By experiment, one obtains for GaAs (p-type, cyclotron mass, B along [100], light holes, 77 K) a hole mass of 0.091 m_e.
By experiment, one obtains for Ge (Fd-3m, diamond, B parallel to [110], light holes, 4 K) a hole mass of 0.043 m_e.